When Mg1.14Mo6.6S8 (R-3, Mo6PbS8 type) is measured, the superconducting temperature is 3.5 K.